CsI (Pm-3m, CsCl structure) | experimental | cohesive energy 2.7 eV per atom
Al (0 K) | experimental | cohesive energy 3.4 eV per atom
Mo (from enthalpy values) | experimental | cohesive energy 6.8 eV per atom
Ge (approximate value) | experimental | cohesive energy 3.9 eV per atom
Au (sublimation energy) | experimental | cohesive energy 3.8 eV per atom
C (Fd-3m, diamond) | experimental | cohesive energy 7.4 eV per atom
Ba (sublimation energy) | experimental | cohesive energy 1.9 eV per atom
Y (hexagonal) | experimental | cohesive energy 4.4 eV per atom
Th (standard sublimation enthalpy) | experimental | cohesive energy 6 eV per atom
W (heat of sublimation) | experimental | cohesive energy 8.8 eV per atom
Rb2O (cubic, 0 K) | experimental | cohesive energy 2.6 eV per atom
C (heat of sublimation) | experimental | cohesive energy 7.4 eV per atom
W | experimental | cohesive energy 8.7 eV per atom
ZnTe (298 K) | experimental | cohesive energy 2.2 eV per atom
V (heat of sublimation) | experimental | cohesive energy 5.3 eV per atom
ZrC (Fm-3m, NaCl type) | experimental | cohesive energy 7.9 eV per atom